Laboratory data

[measured] Li3BN2 (β, monoclinic, experimental density): density = 1.7 g/cm³
[measured] La3B2N4 (orthorhombic, calculated from X-ray cell): density = 6.4 g/cm³